Measured properties

formula, source, Curie temperature [K]
La0.5Ca0.5MnO3 (perovskite), measured, 220
Fe70Mn10B20 (amorphous), measured, 438
"MnFe0.85Ni0.10P0.51Si0.45B0.04 (P-62m, polycrystal, Fe2P type, first-order transition, in 1 T field)", measured, 289
Mn0.1Mg0.9Fe2O4 (polycrystal), measured, 623
Ba2Co2Fe28O46, measured, 740
FePt, measured, 743
CeCo12B6, measured, 140
ErRh4B4 (tetragonal), measured, 1.2
Co2BaFe14.2In1.8O27, measured, 571
"CuCr2Se4 (Fd-3m, spinel)", measured, 435
HoAl1.76Ni0.24, measured, 37
"La0.3Dy0.4Sr0.3MnO3 (perovskite, approximate, from magnetization)", measured, 110
Sm2(Co0.6Fe0.4)17, measured, 1079
"Tb0.37Y2.63Fe5O12 (Ia-3d, garnet, approximate, ferrimagnetic ordering)", measured, 560
CeRu2Ge2, measured, 7.9
Tb0.3Dy0.7(Co0.2Fe0.8)2, measured, 707
Dy0.85Er0.15Al2 (listed as T_C or temperature of peak magnetocaloric effect), measured, 55.7
"MnCr2O4 (spinel, ferrimagnetic ordering)", measured, 51
Bi2NiMnO6 (double perovskite), measured, 140
"La0.5Ca0.45K0.05MnO3 (Pnma, powder, orthorhombic perovskite, Pbnm)", measured, 240
La0.7Sr0.3MnO3 (perovskite), measured, 360
Co7Hf (hexagonal), measured, 600
"Mn0.440Zn0.244Ni0.066Fe2.250O4 (Fd-3m, spinel)", measured, 582
"PrMnSi2 (Cmcm, TbFeSi2 type, Mn sublattice, antiferromagnetic below 35 K)", measured, 434
"NpC (NaCl type, transition from antiferromagnetic phase)", measured, 220
CoNi, measured, 1140
CeAl0.9Si1.1, measured, 11
Mn5Ge3 (film), measured, 296
SmNi4B, measured, 40
Y3Co0.2Fe4.6Ge0.2O12, measured, 514
Fe3O4 (bulk), measured, 860
La0.7Ba0.2Ca0.1MnO3, measured, 310